Ba2SnSe3F2 is known to have a bandgap of 2.49 eV. What is the bandgap of Ba2SnS5? It is 2.38 eV.